- Si (interstitial, for Ti): defect level below the conduction band (lab-measured) 0.27 eV
- GaN0.002As0.998 (film, EL3, O on As site, thermal activation energy, for O): defect level below the conduction band (lab-measured) 0.52 eV
- SiC (P63mc, 6H, acceptor, first of two levels listed, for V): defect level below the conduction band (lab-measured) 0.65 eV
- InP (deep acceptor, assumed on In site, for Cr, 300 K): defect level below the conduction band (lab-measured) 0.4 eV
- Si (tentative assignment to the pair, for Au-Fe pair): defect level below the conduction band (lab-measured) 0.33 eV
- GaP (isoelectronic electron trap, approximate, for Zn-O nearest-neighbour pair): defect level below the conduction band (lab-measured) 0.3 eV
- C (Fd-3m, film, diamond, donor, for P): defect level below the conduction band (lab-measured) 0.57 eV
- SiC (P63mc, 4H, acceptor, cubic site, for Cr): defect level below the conduction band (lab-measured) 0.18 eV
- SiC (film, 4H, n-type epitaxial, thermal emission activation energy, for V): defect level below the conduction band (lab-measured) 0.97 eV
- Si (acceptor, -/0, for Pd): defect level below the conduction band (lab-measured) 0.23 eV
- Si (acceptor, <111> pair, for Fe-B pair): defect level below the conduction band (lab-measured) 0.27 eV
- Si (electron-irradiated, for phosphorus-vacancy pair): defect level below the conduction band (lab-measured) 0.456 eV